What is the band gap of Na₂MnGe₂Se₆? It is approximately 1.93 eV.

Na₈Sn₂(Ge₂S₆)₂ is characterized by a band gap of 2.06 eV.